Experimental results

Q: What gap (negative if inverted) has been measured for Sn (Fd-3m, gray (diamond), estimated for 0 K, 0 K)?
A: -0.41 eV.